Laboratory data

Task: give the experimental result for CdS.
Answer: electronic permittivity 5.2

Q: What electronic permittivity has been measured for Pb0.83Sn0.17Te (Fm-3m, 1e+20 carriers per cm³, NaCl type, p-type, Drude fit, 300 K)?
A: 36.

Q: What electronic permittivity has been measured for KBr (square of refractive index)?
A: 2.3.

Task: give the experimental result for GaP (cubic).
Answer: electronic permittivity 9.1

Q: What electronic permittivity has been measured for Ge?
A: 16.

Task: give the experimental result for CsBr (Pm-3m, CsCl type).
Answer: electronic permittivity 2.8

Q: What electronic permittivity has been measured for CrSi2?
A: 30.

Task: give the experimental result for EuTe (Fm-3m).
Answer: electronic permittivity 5.8

Task: give the experimental result for GaAs (F-43m, zinc blende, 300 K).
Answer: electronic permittivity 11

Task: give the experimental result for GaN.
Answer: electronic permittivity 5.5

Task: give the experimental result for Bi2S3 (orthorhombic, along c).
Answer: electronic permittivity 13

Task: give the experimental result for Al0.24Ga0.76N (film, in the basal plane).
Answer: electronic permittivity 4.5

Q: What electronic permittivity has been measured for AgInTe2 (I-42d, chalcopyrite, in the basal plane)?
A: 6.5.

Q: What electronic permittivity has been measured for CdS?
A: 5.2.

Q: What electronic permittivity has been measured for C (Fd-3m, diamond)?
A: 5.7.

Task: give the experimental result for GeSe (orthorhombic, along c).
Answer: electronic permittivity 14